KAlF4 (monoclinic, 4 K) was studied experimentally, and its monoclinic angle β equals 106.8 °.
As measured, Li3In2(PO4)3 (β, monoclinic high-temperature modification) is found to have a monoclinic angle β of 89.9 °.
As measured, LiFeSO4F (triplite) is found to have a monoclinic angle β of 119.68 °.
Pr2Co3Ge5 (Lu2Co3Si5 type) was studied experimentally, and its monoclinic angle β equals 90.7 °.
As measured, NaMg2Al(Al2Si2O10)(OH)2 (preiswerkite-2M1) is found to have a monoclinic angle β of 95.17 °.
As measured, NaAl(MoO4)2 (monoclinic) is found to have a monoclinic angle β of 90.01 °.
As measured, Ca3SiO5 (M Ia (monoclinic), stabilised with 0.9% Al2O3, 0.5% Fe2O3, 0.2% MgO; orthohexagonal pseudo-cell) is found to have a monoclinic angle β of 89.91 °.
(NH4)2Mg(MoO4)2(H2O)2 (kröhnkite type) was studied experimentally, and its monoclinic angle β equals 110.57 °.
(La0.20Sm0.20Dy0.21Er0.20Nd0.19)2O3 (powder, B-type (monoclinic, Sm2O3 type), laser melted, annealed 60 days, 298 K) was studied experimentally, and its monoclinic angle β equals 100.69 °.
As measured, La5B2N6 (monoclinic) is found to have a monoclinic angle β of 106.03 °.
WP2 (α) was studied experimentally, and its monoclinic angle β equals 119.35 °.
As measured, (NH4)V(P2O7) is found to have a monoclinic angle β of 106 °.
As measured, RhSb2 (CoSb2 type) is found to have a monoclinic angle β of 116.82 °.
V6O13 (monoclinic, low-temperature, below the 151 K transition) was studied experimentally, and its monoclinic angle β equals 100.96 °.
Na5Fe3F14 (β, 298 K) was studied experimentally, and its monoclinic angle β equals 90 °.
FeAsS (arsenopyrite, B21/d setting) was studied experimentally, and its monoclinic angle β equals 90 °.